{"formula": "Si (irradiated bulk Si, for B interstitial-O interstitial pair)", "source": "experimental", "defect level below the conduction band [eV]": 0.26}
{"formula": "C (diamond, donor, for P)", "source": "experimental", "defect level below the conduction band [eV]": 0.57}
{"formula": "Si (acceptor, interstitial Cr, substitutional Zn, for Cr-Zn pair)", "source": "experimental", "defect level below the conduction band [eV]": 0.1}
{"formula": "Ge (shallow donor, ground state, for Sb)", "source": "experimental", "defect level below the conduction band [eV]": 0.0098}
{"formula": "Si (donor (0/+), isolated atomic hydrogen, for H)", "source": "experimental", "defect level below the conduction band [eV]": 0.2}
{"formula": "GaP (isoelectronic electron trap, nearest-neighbour Zn-O pair, binding energy, for Zn-O complex)", "source": "experimental", "defect level below the conduction band [eV]": 0.3}
{"formula": "Si (acceptor, probably interstitial, for Os)", "source": "experimental", "defect level below the conduction band [eV]": 0.22}
{"formula": "Si (donor, ground state, for Sb)", "source": "experimental", "defect level below the conduction band [eV]": 0.043}
{"formula": "Si (for Co-H complex)", "source": "experimental", "defect level below the conduction band [eV]": 0.39}
{"formula": "GaP (F-43m, zincblende, donor, Ga site, for Si)", "source": "experimental", "defect level below the conduction band [eV]": 0.085}
{"formula": "Ga2O3 (C2/m, β, Ga site, likely assignment, thermal activation energy, for Fe)", "source": "experimental", "defect level below the conduction band [eV]": 0.77}
{"formula": "SiC (P63mc, 6H, deep level, single donor (+|0), earlier assigned as acceptor (0|-), for W)", "source": "experimental", "defect level below the conduction band [eV]": 1.16}